Reported measurements

Co (polycrystal, paramagnetic range, for Ni, 1409 to 1643 K) by measurement -> activation energy of diffusion 282.2 kJ/mol
Al (for Sn, 649 to 906 K) by measurement -> activation energy of diffusion 119 kJ/mol